Values from experiment

YbB12 (compact sample, effective value at 1900 K, 1900 K) | experimental | work function 4.2 eV
Cu (clean surface) | experimental | work function 4.4 eV
Sc | experimental | work function 3.2 eV
Ag | experimental | work function 4.7 eV
WO2 | experimental | work function 5 eV
MoSe2 ((0001) face, n-type, cleaved in UHV) | experimental | work function 4.6 eV
GaN ((0001) face, n-type, some C and O residue, 298 K) | experimental | work function 3.6 eV
Re ((2113) face, hcp) | experimental | work function 4.3 eV